Measured properties

## GaSb (n-type, Te-doped, 0.7-3e17 cm-3, average of wafers, 300 K)
Lab-measured results
electron mobility: 3000 cm²/(V s)

## CdIn2S4 (2.7e+13 carriers per cm³, grown with S excess, Hall, 125 K)
Lab-measured results
electron mobility: 25 cm²/(V s)

## In0.53Ga0.47As (lattice-matched to InP, 300 K)
Lab-measured results
electron mobility: 13800 cm²/(V s)

## ZnO
Lab-measured results
electron mobility: 100 cm²/(V s)

## GaAs (maximum reported, 298 K)
Lab-measured results
electron mobility: 8000 cm²/(V s)

## GaP (film, highest value in high-quality epitaxial layers, 298 K)
Lab-measured results
electron mobility: 200 cm²/(V s)

## SiC (P63mc, film, 5e+17 carriers per cm³, 4H, n-type, N-doped epilayer, Hall)
Lab-measured results
electron mobility: 345 cm²/(V s)

## In2O3 (film, 4.7e+18 carriers per cm³, body-centred cubic, Zn-doped, 1 at.% Zn/In in solution, Hall)
Lab-measured results
electron mobility: 6.7 cm²/(V s)